Experimental results

- FeS2 (pyrite): reflectance (measured) 54 %
- PbS (at 600 nm, galena, polished ore, in air, mean of many measurements): reflectance (measured) 40.3 %
- Cu (at 387.4 nm, 298 K): reflectance (measured) 46.8 %
- NiTeSe (at 546 nm, kitkaite, in the basal plane): reflectance (measured) 58.3 %
- LiF (at 5000 nm): reflectance (measured) 2 %
- PbS (at 370 nm, galena, polished ore, in air, mean of many measurements): reflectance (measured) 47.9 %
- Au (film, at 2000 nm, normal incidence, mirror coating): reflectance (measured) 99.1 %
- AsS (realgar, ore microscopy, visible light): reflectance (measured) 18.5 %
- Ge (at 826.6 nm, derived from measured dielectric function): reflectance (measured) 41.9 %
- TiN0.2C0.8 (at 650 nm): reflectance (measured) 41 %
- NiSb (P63/mmc, at 700 nm, breithauptite, R1 of anisotropic section): reflectance (measured) 58 %
- As (R-3m, at 400 nm, native arsenic, A7 rhombohedral, R1, lower of two polarised values): reflectance (measured) 53.9 %
- Ag (film, at 10000 nm, fresh vacuum-deposited surface): reflectance (measured) 98.9 %
- Ag (film, at 3000 nm, evaporated film): reflectance (measured) 98.9 %
- Rh (film, at 600 nm, freshly evaporated opaque film): reflectance (measured) 79.7 %
- Ag8SbTe2S3 (at 700 nm, benleonardite, R1, polished section, As-bearing natural sample): reflectance (measured) 30.8 %
- Pb4Bi6S13 (at 700 nm, cannizzarite, R1, lower of two polarisations, natural mineral): reflectance (measured) 47.2 %
- Cu (at 589 nm, largest of several measurements, 300 K): reflectance (measured) 76 %
- Cu5Te3 (at 640 nm, weissite, R2, higher of the bireflectance pair): reflectance (measured) 31.6 %
- CuFe2S3 (at 600 nm, cubanite, maximum): reflectance (measured) 42 %
- CaWO4 (I41/a, at 546 nm, scheelite, along c): reflectance (measured) 10.3 %
- SiO2 (at 589 nm, tridymite): reflectance (measured) 3.6 %
- Ni3Bi2S2 (at 470 nm, parkerite, in air, polished section, maximum (Rg) vibration direction): reflectance (measured) 46 %
- Ag (film, at 10000 nm, freshly evaporated opaque film): reflectance (measured) 99.5 %
- KCl (at 108000 nm): reflectance (measured) 19.3 %
- Pt (at 600 nm, polished surface): reflectance (measured) 64 %
- Ag (at 251 nm, polished surface): reflectance (measured) 34 %
- Hg3(CO3)(OH)(H2O)2 (Pbca, at 400 nm, peterbaylissite, R2, higher-reflectance polarisation): reflectance (measured) 13.2 %
- MnS (Fm-3m, at 650 nm, alabandite): reflectance (measured) 21.9 %
- CuBiS2 (emplectite, white light, natural mineral, mean value): reflectance (measured) 38.5 %
- CuCo2S4 (carrollite, in air): reflectance (measured) 42.6 %
- Pt2FeNi (at 700 nm, tetragonal): reflectance (measured) 62.8 %